Values from experiment

Task: give the experimental result for Pb5Sb4S11 (β, orthorhombic).
Answer: density 6.2 g/cm³

Task: give the experimental result for Mn4Be3Si3O12S (helvite).
Answer: density 3.3 g/cm³

Task: give the experimental result for K2V4Al2Si6O20(OH)4 (roscoelite).
Answer: density 3 g/cm³

Q: What density has been measured for Mg2SiO4 (β, 300 K)?
A: 3.5 g/cm³.

Q: What density has been measured for In2.8Pb4Bi3.2Se13 (calculated from X-ray cell)?
A: 7.6 g/cm³.

Task: give the experimental result for Ag0.8Pd0.2.
Answer: density 11 g/cm³

Task: give the experimental result for Ca (fcc).
Answer: density 1.6 g/cm³

Task: give the experimental result for CsCdDyTe3 (orthorhombic, X-ray density).
Answer: density 6 g/cm³

Task: give the experimental result for InAs2S3Se (directly measured, below X-ray density).
Answer: density 4.7 g/cm³

Task: give the experimental result for Mg2SiO4 (Pnma, olivine).
Answer: density 3.2 g/cm³

Q: What density has been measured for Pt0.949Ir0.051 (polycrystal, annealed, Pt-5 wt% Ir)?
A: 21 g/cm³.

Q: What density has been measured for ZnTe (F-43m, zincblende)?
A: 5.6 g/cm³.

Task: give the experimental result for P3N3F6 (orthorhombic, 293 K).
Answer: density 2.2 g/cm³

Q: What density has been measured for Pb2Cu(MoO4)(AsO4)(OH) (molybdofornacite)?
A: 6.6 g/cm³.

Q: What density has been measured for C (graphite, theoretical (fully dense))?
A: 2.3 g/cm³.

Task: give the experimental result for Mg2GeO4 (Pnma, olivine, 298 K).
Answer: density 4 g/cm³

Q: What density has been measured for CoAl (Pm-3m, B2)?
A: 6.1 g/cm³.

Q: What density has been measured for PbZrO3 (cubic perovskite, X-ray density from lattice constant, 520 K)?
A: 8 g/cm³.

Task: give the experimental result for SiC (F-43m, 3C, calculated from X-ray lattice parameters).
Answer: density 3.2 g/cm³

Q: What density has been measured for Si3N4 (amorphous, film, CVD from SiCl4+NH3 at 1200 C)?
A: 3 g/cm³.

Q: What density has been measured for Ga (at STP)?
A: 5.9 g/cm³.

Q: What density has been measured for SiC (ceramic, true density, 98% pure)?
A: 3.2 g/cm³.

Q: What density has been measured for CaB3O4(OH)3(H2O) (colemanite, printed as specific gravity)?
A: 2.4 g/cm³.

Q: What density has been measured for La(OH)3 (hexagonal)?
A: 4.4 g/cm³.